Experimental results

ZnO (hexagonal) | experimental | unit cell a = 3.249 Å, c = 5.205 Å
RbTlF4 (Pb2_1a setting) | experimental | unit cell a = 8.252 Å, b = 8.359 Å, c = 6.244 Å
CuAlAsO5 (urusovite) | experimental | unit cell c = 5.599 Å
Nb5Si3 (β, tetragonal) | experimental | unit cell a = 9.998 Å, c = 5.067 Å